{"formula": "Fe0.65Co0.35 (saturation induction, approximate composition)", "source": "lab-measured", "saturation magnetisation [T]": 2.45}
{"formula": "Co (P63/mmc, hcp, 300 K)", "source": "lab-measured", "saturation magnetisation [T]": 1.781}
{"formula": "Tb3Fe5O12 (approximate value, 0 K)", "source": "lab-measured", "saturation magnetisation [T]": 0.75}
{"formula": "Ni (approximate value, 298 K)", "source": "lab-measured", "saturation magnetisation [T]": 0.6}
{"formula": "TbFeO3 (weak ferromagnetism of canted antiferromagnet, along easy axis, along c, 298 K)", "source": "lab-measured", "saturation magnetisation [T]": 0.0137}
{"formula": "Ni (maximum (low-temperature limit) value)", "source": "lab-measured", "saturation magnetisation [T]": 0.635}
{"formula": "Ni0.98Co0.02Fe2O4 (Fd-3m, spinel, spontaneous induction)", "source": "lab-measured", "saturation magnetisation [T]": 0.33}
{"formula": "Mn4N (film, 10 nm epitaxial film on SrTiO3)", "source": "lab-measured", "saturation magnetisation [T]": 0.0831}
{"formula": "Fe3C", "source": "lab-measured", "saturation magnetisation [T]": 1.495}
{"formula": "La0.7Sr0.3MnO3 (perovskite)", "source": "lab-measured", "saturation magnetisation [T]": 0.781}
{"formula": "BaZn1.5Fe16.5O27 (W-type hexaferrite, 298 K)", "source": "lab-measured", "saturation magnetisation [T]": 0.478}
{"formula": "Ca3Fe3.1V1.5Sc0.4O12 (garnet, 293 K)", "source": "lab-measured", "saturation magnetisation [T]": 0.015}
{"formula": "Fe3Co72P16B6Al3 (amorphous)", "source": "lab-measured", "saturation magnetisation [T]": 0.628}
{"formula": "Mg0.95Mn0.19Ni0.2Ti0.2Fe1.46O4 (ceramic, 298 K)", "source": "lab-measured", "saturation magnetisation [T]": 0.1431}
{"formula": "PbFe12O19 (M-type hexaferrite, 298 K)", "source": "lab-measured", "saturation magnetisation [T]": 0.402}
{"formula": "Ni0.802Fe0.198 (film)", "source": "lab-measured", "saturation magnetisation [T]": 1}